Experimental results

KBr (298 K) by measurement -> bulk modulus 14.2 GPa
Tl (P63/mmc, hcp) by measurement -> bulk modulus 35.92 GPa
MgO (cubic, from single-crystal elastic constants, 293 K) by measurement -> bulk modulus 166 GPa
RbBr (Fm-3m, NaCl structure, adiabatic, 298 K) by measurement -> bulk modulus 13 GPa